Laboratory data

When TiC (film, 50 g load, CVD coating on WC-6%Co, CH4 flow 28 cm3/min) is measured, the microindentation hardness is 21.5 GPa.

Researchers measured Rh7B3 (load 0.5 N, 298 K) and found that its microindentation hardness is 7.6 GPa.

Researchers measured TiB2 and found that its microindentation hardness is 30 GPa.

Researchers measured SiC and found that its microindentation hardness is 25.01 GPa.

Researchers measured SiC (β) and found that its microindentation hardness is 25.5 GPa.

When TiN (film, 4 um arc plasma-deposited coating on nitrided 4140 steel) is measured, the microindentation hardness is 20 GPa.

When CrB2 (0.5 N load, 298 K) is measured, the microindentation hardness is 20.6 GPa.

Researchers measured SiC0.67N0.80 (amorphous) and found that its microindentation hardness is 13 GPa.